Measured properties

In the laboratory, BeO (ceramic, at 8.5 GHz, 811 K) shows a static permittivity of 7.